Experimental results

Researchers measured Pb3O4 (minium) and found that its density is 8.9 g/cm³.
Researchers measured CaAl2SiO4(OH)4 (chantalite, tetragonal) and found that its density is 2.8 g/cm³.
When K2S (cubic, 287 K) is measured, the density is 1.8 g/cm³.
When Sb2Te3 (R-3m, trigonal) is measured, the density is 6.5 g/cm³.
Researchers measured Cu2As2O7 and found that its density is 4.7 g/cm³.
When Mg2SiO4 (olivine) is measured, the density is 3.3 g/cm³.
Researchers measured Cu2Al2(AsO4)2(OH)4(H2O) (luetheite, monoclinic) and found that its density is 4.3 g/cm³.
When KMnF3 (perovskite) is measured, the density is 3.4 g/cm³.
Researchers measured TeO2 (amorphous, 298 K) and found that its density is 5.1 g/cm³.
Researchers measured Pb4Sb6S13 (P-1, robinsonite, calculated from X-ray cell) and found that its density is 5.7 g/cm³.
Researchers measured TlFe(SO4)2(H2O)12 (288 K) and found that its density is 2.4 g/cm³.
When PbTiS3 (tetragonal, calculated from X-ray cell) is measured, the density is 5.7 g/cm³.
When Cr7C3 (P63mc, Cr7C3 type, hexagonal) is measured, the density is 6.9 g/cm³.
Researchers measured Sm (P63/mmc, β, hcp, phase stabilised by impurities, 723 K) and found that its density is 7.4 g/cm³.
When NiS2 (Pa-3, pyrite) is measured, the density is 4.5 g/cm³.
When Li2O (given as specific gravity) is measured, the density is 2 g/cm³.